formula & method & refractive index \\
\hline
InAs (at 619.9 nm) & experiment & 3.995 \\
Nb (at 632.8 nm) & experiment & 3 \\
GaSb (at 2000 nm) & experiment & 3.8 \\
K2Ca(CO3)2 (R-3, at 589 nm, buetschliite, along c) & experiment & 1.445 \\
(NH4)2UO2(NO3)4 (at 589 nm, middle principal value) & experiment & 1.562 \\
MgSiO3 (at 589 nm, clinoenstatite, synthetic, middle principal value) & experiment & 1.654 \\
Al2O3 (R-3c, at 435.8 nm, ruby, ruby, 0.05 wt% Cr, along c, 295 K) & experiment & 1.7728 \\
LiNb0.08Ta0.92O3 (at 589.3 nm, along c, 293 K) & experiment & 2.1946 \\
Ca3Al2(SiO4)3 (Ia-3d, at 589 nm, garnet (grossular), natural gem mineral) & experiment & 1.74 \\
FeSO4(NH4)2SO4(H2O)6 (monoclinic) & experiment & 1.4915 \\
BaTiO3 (ferroelectric perovskite, in the basal plane) & experiment & 2.39 \\
CaS2O3(H2O)6 (at 589 nm, least principal value, 298 K) & experiment & 1.545 \\